- Zn3(AsO4)2(H2O)8: density (measured) 3.3 g/cm³
- CoCO3 (R-3c, calcite type): density (measured) 4.1 g/cm³
- NaH: density (measured) 1.4 g/cm³
- MgSe: density (measured) 4.2 g/cm³